{"formula": "Fe0.94Si0.06 (cubic, 298 K)", "source": "experimental", "density [g/cm³]": 7.675}
{"formula": "TiO2 (Pbca, brookite)", "source": "experimental", "density [g/cm³]": 4.065}